Researchers measured Pb0.72La0.28Ti0.93O3 (film, epitaxial sputtered film, nominal composition) and found that its ferroelectric Curie temperature is 150 °C.
When Ba0.67Sr0.33TiO3 (under 2 kV/cm dc bias) is measured, the ferroelectric Curie temperature is 22 °C.
When Ba0.3Sr0.7Zr0.18Ti0.82O3 (perovskite, approximate, from earlier work) is measured, the ferroelectric Curie temperature is -102 °C.
Researchers measured Na0.5Bi4.5Ti4O15 (ceramic) and found that its ferroelectric Curie temperature is 654 °C.